Values from experiment

| compound | ferroelectric Curie temperature [°C], measured |
|---|---|
| LiNbO3 (trigonal, 3m) | 1150 |
| Pb0.8Sr0.2Nb2O6 (ceramic) | 450 |